Values from experiment

Task: give the experimental result for Se.
Answer: melting point 496 K

Q: What melting point has been measured for La (b.c.c.)?
A: 1190 K.

Q: What melting point has been measured for Na2B4O7 (triclinic)?
A: 1020 K.

Q: What melting point has been measured for Rn (fcc)?
A: 202 K.

Task: give the experimental result for Gd (bcc).
Answer: melting point 1610 K

Task: give the experimental result for S.
Answer: melting point 392 K

Q: What melting point has been measured for K (bcc)?
A: 337 K.

Q: What melting point has been measured for H2S?
A: 187 K.

Q: What melting point has been measured for Tl9BiTe6 (I4/mcm, tetragonal, Tl5Te3 type)?
A: 813 K.

Task: give the experimental result for CuI.
Answer: melting point 878 K

Q: What melting point has been measured for CuO?
A: 1550 K.

Q: What melting point has been measured for Hg (solid, approximate)?
A: 234 K.

Q: What melting point has been measured for LaMg2?
A: 1050 K.

Task: give the experimental result for KH2PO4.
Answer: melting point 526 K

Q: What melting point has been measured for Li2TiO3 (B)?
A: 1820 K.

Task: give the experimental result for AgBr (Fm-3m, rocksalt).
Answer: melting point 705 K

Q: What melting point has been measured for TlSe?
A: 607 K.

Q: What melting point has been measured for Dy2O3?
A: 2610 K.

Task: give the experimental result for LiAlSiO4 (incongruent).
Answer: melting point 1670 K

Q: What melting point has been measured for NiAs?
A: 1240 K.

Q: What melting point has been measured for SiO2 (Fd-3m, high cristobalite)?
A: 2000 K.

Q: What melting point has been measured for AlCl3?
A: 465 K.

Task: give the experimental result for Si2Te3 (incongruent).
Answer: melting point 1160 K

Task: give the experimental result for NiS (α (hexagonal), incongruent; melting complete, liquid first forms at 1079 K).
Answer: melting point 1250 K

Q: What melting point has been measured for NbC (face-centred cubic)?
A: 3770 K.

Task: give the experimental result for TbB6 (incongruent).
Answer: melting point 2610 K

Q: What melting point has been measured for ZnSiAs2 (I-42d)?
A: 1370 K.

Q: What melting point has been measured for TaN (hcp)?
A: 3360 K.

Task: give the experimental result for TiN.
Answer: melting point 3220 K

Task: give the experimental result for NdBr2.
Answer: melting point 998 K

Task: give the experimental result for CsNO3 (cubic).
Answer: melting point 687 K

Q: What melting point has been measured for PbI2 (layer lattice)?
A: 683 K.